Measured properties

Measurements on Pt (at 230 nm) yield an extinction coefficient of 1.75.
Measurements on Au (film, at 640 nm, very thin film, about 12.6 nm thick) yield an extinction coefficient of 3.63.
Measurements on H2O (at 117000 nm, ice, 263 K) yield an extinction coefficient of 0.03.
Measurements on Cu (at 633 nm) yield an extinction coefficient of 3.4128.
By experiment, one obtains for Au (film, at 650 nm, vacuum-deposited thin film) an extinction coefficient of 3.374.
By experiment, one obtains for Co (at 488 nm, along c) an extinction coefficient of 3.36.
By experiment, one obtains for BaTiO3 (film, at 400 nm, tetragonal perovskite, Zn-doped, Zn:Ti 2 mol%, sol-gel on Si, 298 K) an extinction coefficient of 0.025.
By experiment, one obtains for SiO2 (amorphous, at 1e+06 nm, at 300 GHz, partly sample-dependent) an extinction coefficient of 0.001.